Measured properties

| compound | density [g/cm³], lab-measured |
|---|---|
| C (amorphous, film, tetrahedral amorphous carbon (ta-C), mass selected ion beam deposited, about 90% sp3, under 9 at% H) | 3 |
| Co0.04Fe2.96O4 | 5.19 |